Values from experiment

Q: What unit cell has been measured for Ca2SiO3Cl2 (α)?
A: a = 10.71 Å, c = 9.35 Å.

Q: What unit cell has been measured for TaTe4 (tetragonal)?
A: a = 6.51 Å, c = 6.81 Å.

Task: give the experimental result for Na12Ca3Fe2(Si6O18)2 (imandrite).
Answer: unit cell a = 10.33 Å, b = 10.55 Å, c = 7.43 Å

Task: give the experimental result for EuBa2Cu3O7 (orthorhombic 123).
Answer: unit cell b = 3.88 Å

Q: What unit cell has been measured for KAlSi3O8 (microcline)?
A: b = 13 Å, c = 7.21 Å.

Q: What unit cell has been measured for CeB6 (Pm-3m, CaB6 type (D21))?
A: a = 4.14 Å.

Q: What unit cell has been measured for Zr0.2Fe0.8V1.2Mo0.8O7 (ceramic, monoclinic, 298 K)?
A: a = 8.49 Å, b = 8.91 Å, c = 8.2 Å.

Task: give the experimental result for Er2O2SO4 (powder, orthorhombic).
Answer: unit cell a = 4.13 Å

Task: give the experimental result for Li2FeSiO4 (P2_1/n).
Answer: unit cell a = 8.23 Å

Task: give the experimental result for GdMnO2.95 (orthorhombic perovskite, quenched from 1200 C).
Answer: unit cell a = 5.32 Å, b = 5.86 Å, c = 7.43 Å

Task: give the experimental result for La0.45Sr0.55MnO3 (film, tetragonal perovskite, 100 nm epitaxial film strained on SrTiO3 (001)).
Answer: unit cell a = 3.9 Å

Q: What unit cell has been measured for Mg3Si2O5(OH)4 (antigorite, natural serpentinite sample, orthorhombic six-layer cell)?
A: c = 42.91 Å.

Task: give the experimental result for CrS (monoclinic).
Answer: unit cell a = 3.83 Å, b = 5.91 Å, c = 6.09 Å

Task: give the experimental result for Na3P (P63/mmc, DO18).
Answer: unit cell a = 4.99 Å, c = 8.82 Å

Q: What unit cell has been measured for MoS2 (monolayer, hexagonal (semiconducting))?
A: a = 3.2 Å.

Task: give the experimental result for NdInO3 (orthorhombic).
Answer: unit cell a = 5.63 Å, b = 5.89 Å, c = 8.12 Å

Q: What unit cell has been measured for MgLiP (C1)?
A: a = 6.02 Å.

Q: What unit cell has been measured for NiPt3O6 (powder, orthorhombic)?
A: a = 9.92 Å, b = 7.11 Å, c = 6.23 Å.

Task: give the experimental result for Yb2SnSe5 (tetragonal).
Answer: unit cell a = 5.26 Å, c = 8.04 Å

Q: What unit cell has been measured for IrSe2 (orthorhombic)?
A: a = 20.94 Å, b = 5.93 Å, c = 3.74 Å.

Task: give the experimental result for LiHg3 (P63/mmc, Ni3Sn type).
Answer: unit cell a = 6.25 Å

Task: give the experimental result for MnSiO3 (rhodonite).
Answer: unit cell c = 12.2 Å

Task: give the experimental result for TiTe2 (P-3m1, CdI2 type).
Answer: unit cell a = 3.77 Å

Task: give the experimental result for Ba2SiS4 (orthorhombic).
Answer: unit cell b = 6.76 Å